| Crystal | $E_g$ (eV) |
|---|---|
| silver antimony disulfide (AgSbS2) | 1.72 |
| BaMnSnS4 | 1.9 |
| RuAsS | 1.2 |
| SnIn4S8 | 2.0 |